Laboratory data

Experiment gives CdS (P63mc, hexagonal, 298 K) an elastic constant C12 of 53.21 GPa.
Experiment gives LiCl (300 K) an elastic constant C12 of 22.8 GPa.